Measured properties

As measured, SiO2 (amorphous, at 3300 nm, fused silica) is found to have a refractive index of 1.412. As measured, SiO2 (at 1.22364e+06 nm, quartz, at 245 GHz, in the basal plane, 298 K) is found to have a refractive index of 2.1059. Ba2Al4(CO3)4(OH)8(H2O)3 (Pnma, at 589 nm, dresserite, least principal value) was studied experimentally, and its refractive index equals 1.518. As measured, CdSe (at 800 nm, in the basal plane, 298 K) is found to have a refractive index of 2.6448.